{"formula": "Mo (298 K)", "source": "measured", "heat capacity [J/(mol K)]": 23.75}
{"formula": "Be (P63/mmc, hcp, 300 K)", "source": "measured", "heat capacity [J/(mol K)]": 16.6}
{"formula": "CaBr2 (298 K)", "source": "measured", "heat capacity [J/(mol K)]": 72.59}
{"formula": "VC (298.15 K)", "source": "measured", "heat capacity [J/(mol K)]": 33.35}
{"formula": "NH4VO3 (298 K)", "source": "measured", "heat capacity [J/(mol K)]": 129.33}
{"formula": "NaIO3 (298 K)", "source": "measured", "heat capacity [J/(mol K)]": 92.1}
{"formula": "FeAsS (arsenopyrite, 298 K)", "source": "measured", "heat capacity [J/(mol K)]": 68.44}
{"formula": "Mo2C (298.15 K)", "source": "measured", "heat capacity [J/(mol K)]": 60.21}
{"formula": "Ag (298 K)", "source": "measured", "heat capacity [J/(mol K)]": 25.4}
{"formula": "Na (mean over 0 to 100 C, 273 to 373 K)", "source": "measured", "heat capacity [J/(mol K)]": 29.9}
{"formula": "Mo2N (Pm-3m, Fe4N type)", "source": "measured", "heat capacity [J/(mol K)]": 60.3}
{"formula": "CaF2 (fluorite)", "source": "measured", "heat capacity [J/(mol K)]": 71.16}
{"formula": "SiC (293 K)", "source": "measured", "heat capacity [J/(mol K)]": 26}
{"formula": "Al (fcc, 293 K)", "source": "measured", "heat capacity [J/(mol K)]": 24}
{"formula": "P4O10 (298 K)", "source": "measured", "heat capacity [J/(mol K)]": 204.94}
{"formula": "Mn (α, 293 K)", "source": "measured", "heat capacity [J/(mol K)]": 26.1}
{"formula": "Te (293 K)", "source": "measured", "heat capacity [J/(mol K)]": 25.5}
{"formula": "MgC2 (tetragonal, 298.15 K)", "source": "measured", "heat capacity [J/(mol K)]": 56.24}
{"formula": "Ti (commercially pure, ASTM grade 1, 323 K)", "source": "measured", "heat capacity [J/(mol K)]": 25.3}
{"formula": "Fe", "source": "measured", "heat capacity [J/(mol K)]": 25.68}
{"formula": "Cu3N (Pm-3m, D0_9, 298.15 K)", "source": "measured", "heat capacity [J/(mol K)]": 90.8}
{"formula": "LiF (298.15 K)", "source": "measured", "heat capacity [J/(mol K)]": 41.9}
{"formula": "FeS (α, 298 K)", "source": "measured", "heat capacity [J/(mol K)]": 50.54}
{"formula": "NaBr (298 K)", "source": "measured", "heat capacity [J/(mol K)]": 51.196}